Experimental results

- K3Li2Nb5O15 (tungsten bronze, along c): static permittivity (measured) 100
- Ba3(Zr0.0645Zn0.816Ni0.1625Ta1.957)O9 (ceramic, microwave frequency, sintered 1520 C 48 h): static permittivity (measured) 28
- Bi0.47Na0.47Ba0.06TiO3 (film, at 10 or 100 kHz): static permittivity (measured) 105
- HfS2 (P-3m1, CdI2 type, in the basal plane, 298 K): static permittivity (measured) 23
- YMnO3 (hexagonal, small-signal, approximate, along c, 298 K): static permittivity (measured) 20
- SiO2 (quartz, at 30 MHz, 290 to 295 K): static permittivity (measured) 4.3
- NdScO3 (perovskite): static permittivity (measured) 23
- LiNbO3 (X-cut shear-mode transducer plate, along a): static permittivity (measured) 44
- Sm0.5Li0.5TiO3 (ceramic, microwave frequency): static permittivity (measured) 52
- Li2SO4(H2O) (monoclinic, point group 2, neither constant stress nor constant strain, along X (11)): static permittivity (measured) 5.2
- Al2O3 (film, approximate, gate dielectric): static permittivity (measured) 9
- NaBr (Fm-3m, NaCl type): static permittivity (measured) 6.3